Values from experiment

Gd (from smoothed fit to data, 100 K) | measured | thermal conductivity 14.391 W/(m K)
Sr0.52Ba0.48Nb2O6 (along c, 460 K) | measured | thermal conductivity 2.1 W/(m K)
Ti3SiC2 (312 MAX phase, 298 K) | measured | thermal conductivity 34 W/(m K)
Mn (300 K) | measured | thermal conductivity 7.82 W/(m K)
Na24Si136 (type II clathrate, total, metallic, 300 K) | measured | thermal conductivity 24 W/(m K)
Tm (in the basal plane, 200 K) | measured | thermal conductivity 13.4 W/(m K)
Ge (1e+19 carriers per cm³, p-type, In-doped, 77 K) | measured | thermal conductivity 200 W/(m K)
Al2O3 (1773 K) | measured | thermal conductivity 5.8 W/(m K)